Measured properties

formula	transition pressure (experimental) [GPa]
HfW2O8 (powder, cubic, to orthorhombic, 298 K)	0.62
FeCO3 (high-spin to low-spin Fe2+ transition, onset, helium pressure medium, 300 K)	40.4
ZrSiO4 (I41/amd, zircon, to reidite, onset on compression, 298 K)	19.1
ZnS (pressure calibration point, 298 K)	15.6
CaMg(CO3)2 (R-3, dolomite, to dolomite-II (calcite-III related), approximate)	20
Fe (α, to ε, onset under shock loading, 338 K)	13
C70 (C70 fullerene, to amorphous phase, reversible, approximate)	15
NaClO3 (between phases III and IV, 443 K)	3.9511
Y2O3 (C2/m, B-type, to A-type hexagonal)	24.5
AgI (II, to III, 303.2 K)	0.29
ZnS (Fm-3m, NaCl, to distorted NaCl structure, on pressure increase, 298 K)	69
HgAl2Se4 (I-4, defect chalcopyrite, to disordered NaCl type, on compression)	13
KBr	1.8074
Pr (hR24-Pr type, to oI16-Pr type, 298 K)	13.7
MnO (powder, intermediate high-pressure phase, to NiAs-type (B8) structure, on compression, no pressure medium, 298 K)	120
CsMnO4 (between modifications II and III, 373 K)	3.8736
AlSb (F-43m, zincblende, to beta-Sn structure, mean of loading and unloading)	5.3
Si (P6/mmm, Si-V, primitive hexagonal, to Si-VI (Cmce))	38
NH4F (I, to phase II, 298 K)	0.3605
GaSb (F-43m, zincblende, to white tin structure, 298 K)	7.65
InP (Fm-3m, NaCl, to Cmcm, pressure increase)	28
KCl (Fm-3m, NaCl type, to CsCl structure, 293 to 473 K)	1.9613
PbHfO3 (orthorhombic (III), to phase IV of undetermined structure, approximate)	45
Nd (kink in shock Hugoniot, second-order electronic transition, not structural, shock-heated)	61